Experimental results

compound	volume thermal expansion coefficient (measured) [10⁻⁶/K]
MgAl2O4 (spinel, 1073 K)	29
U (Cmcm, α, 273 to 573 K)	47
SnBr4 (78 to 194 K)	300
TaVO5 (Pnma, orthorhombic, above 600 C)	-22
NaOH (mean over range, 293 to 393 K)	84
Sn (solid near melting point)	95
CaO (Fm-3m, rock salt, 298 K)	29
Co (298 K)	37
Mg2SiO4 (forsterite, 300 K)	31
K (304.7 K)	241
Al0.8Ga0.2PO4 (C2221, powder, low-cristobalite)	79
Mg2SiO4 (Pnma, forsterite, 100 K)	7.1
NaCl (766 K)	168
MgCO3 (R-3c, calcite type, 298 K)	32
Cu (800 K)	61
Mg1.8Fe0.2SiO4 (olivine, 1000 K)	37
NaCl (600 K)	148
Ga (orthorhombic, 273.25 to 302.8 K)	55
PbCl2 (mean over range, 293 to 423 K)	93
Ca3Mg(SiO4)2 (merwinite, mean up to 800 C)	42
H2SO4(H2O) (81 to 195 K)	80
Al2SiO5 (P-1, kyanite, mean from 25 C to 600 or 800 C (source inconsistent))	26
Zn (323 K)	89
FeCl3 (mean over range, 195 to 290 K)	50